Reported measurements

By experiment, one obtains for SiO2 (amorphous, silica glass) a thermal conductivity of 1.3 W/(m K).
Measurements on HfC0.98 (ceramic, 1073 K) yield a thermal conductivity of 30 W/(m K).
By experiment, one obtains for Fe0.879Si0.121 (polycrystal, rapidly quenched, 6.5 wt% Si, 304 K) a thermal conductivity of 18.8 W/(m K).
Measurements on V (260 K) yield a thermal conductivity of 35 W/(m K).
By experiment, one obtains for TiO2 (P42/mnm, rutile) a thermal conductivity of 6.69 W/(m K).
By experiment, one obtains for Al2O3 (ceramic, 99.8% alumina, sintered, not fully dense, 1073 K) a thermal conductivity of 6.28 W/(m K).
By experiment, one obtains for V2O5 (film, 300 K) a thermal conductivity of 0.45 W/(m K).
By experiment, one obtains for Cu (100 K) a thermal conductivity of 467 W/(m K).
Measurements on Mg (99.8% purity, 291 K) yield a thermal conductivity of 157 W/(m K).
Measurements on W (polycrystal, drawn wire, 273 K) yield a thermal conductivity of 166 W/(m K).
Measurements on ThO2 (ceramic, 773 K) yield a thermal conductivity of 6 W/(m K).
By experiment, one obtains for U (polycrystal, orthorhombic, no preferred orientation, 298 K) a thermal conductivity of 26.7 W/(m K).
Measurements on SiO2 (quartz, natural mineral, along a, 366 K) yield a thermal conductivity of 5.19 W/(m K).
By experiment, one obtains for Si (4e+14 carriers per cm³, P-doped, 194 K) a thermal conductivity of 270 W/(m K).
Measurements on TiC (polycrystal, influenced by direct radiation transmission, 1273 K) yield a thermal conductivity of 40 W/(m K).
By experiment, one obtains for PbTe (purest samples, 300 K) a thermal conductivity of 2.01 W/(m K).
By experiment, one obtains for TiN (cubic fcc, 293 K) a thermal conductivity of 23 W/(m K).
Measurements on W (nominal value, reference material for 2-3000 K) yield a thermal conductivity of 173 W/(m K).
Measurements on Tc (total, at twice the Debye temperature) yield a thermal conductivity of 52 W/(m K).
By experiment, one obtains for Nb (99.92% purity, 873 K) a thermal conductivity of 59.8 W/(m K).
By experiment, one obtains for Au (pure, 291 K) a thermal conductivity of 293 W/(m K).
By experiment, one obtains for SiO2 (amorphous, fused silica, 1273 K) a thermal conductivity of 2.5 W/(m K).
Measurements on Pd (293 K) yield a thermal conductivity of 70.337 W/(m K).
Measurements on Au (373 K) yield a thermal conductivity of 294 W/(m K).